Laboratory data

Co0.1Fe0.9Cr2S4 (Fd-3m, spinel, 298 K) | measured | unit cell a = 9.97 Å